Experimental results

According to lab measurements, YFe4Co6Si2 (I4/mmm, ThMn12 type) has a unit cell of a = 8.359 Å, c = 4.684 Å.
In the laboratory, HgBa2Ca4Cu5O12 (Hg-1245, annealed in nitrogen at 300 C, underdoped) shows a unit cell of a = 3.853 Å, c = 22.181 Å.
According to lab measurements, CeInAu (P-62m, powder, Fe2P type) has a unit cell of c = 4.25 Å.
According to lab measurements, Sb2O4 (cervantite) has a unit cell of a = 5.424 Å, b = 11.76 Å, c = 4.804 Å.
In the laboratory, Ca4Lu6(SiO4)6(OH)2 (P63/m, apatite) shows a unit cell of a = 9.35 Å, c = 6.74 Å.
According to lab measurements, Pu5Pb4 (hexagonal) has a unit cell of a = 9.523 Å.
According to lab measurements, Sr2Fe0.9Sc0.1ReO6 (polycrystal, double perovskite, orthorhombic, 298 K) has a unit cell of a = 5.576 Å, b = 5.609 Å, c = 7.879 Å.
In the laboratory, LiGaO2 shows a unit cell of a = 5.406 Å, c = 5.013 Å.
According to lab measurements, WSi2 (tetragonal) has a unit cell of a = 3.218 Å, c = 7.9 Å.
According to lab measurements, LiLa3SiS7 (hexagonal) has a unit cell of a = 10.339 Å, c = 5.751 Å.
In the laboratory, Cu7Si (P63/mmc, κ, Mg type) shows a unit cell of a = 2.562 Å, c = 4.182 Å.
In the laboratory, Cr0.05Ni0.7Fe2.25O4 (Fd-3m, powder, spinel) shows a unit cell of a = 8.349 Å.
In the laboratory, Ac2O3 (hexagonal) shows a unit cell of a = 4.08 Å, c = 6.3 Å.
In the laboratory, Zr (α, hexagonal) shows a unit cell of a = 3.231 Å, c = 5.146 Å.
In the laboratory, NiO (Fm-3m, cubic) shows a unit cell of a = 4.18 Å.
According to lab measurements, Nb3In (Pm-3n, β-W, synthesised at 40-70 kbar, 1100 C) has a unit cell of a = 5.303 Å.
In the laboratory, K2H8(PO4)2(P2O7) shows a unit cell of a = 9.364 Å, b = 7.458 Å, c = 19.56 Å.
According to lab measurements, TiB2 (P6/mmm, AlB2 type (C32)) has a unit cell of a = 3.026 Å, c = 3.213 Å.
According to lab measurements, BaNi0.33Ta0.67O3 (perovskite, pseudocubic one-formula cell) has a unit cell of a = 4.075 Å.
In the laboratory, WN2 (rhombohedral R3m) shows a unit cell of a = 2.89 Å, c = 16.4 Å.
In the laboratory, Tl2KMoF6 (Fm-3m, cubic elpasolite) shows a unit cell of a = 8.977 Å.
According to lab measurements, Pr(Pr0.03Fe0.87W0.10)12 (I4/mmm, ThMn12 type) has a unit cell of a = 8.617 Å, c = 4.8 Å.
In the laboratory, W (cI2) shows a unit cell of a = 3.165 Å.
According to lab measurements, HfC0.99 (Fm-3m, fcc (B1), carbon-rich phase boundary) has a unit cell of a = 4.64 Å.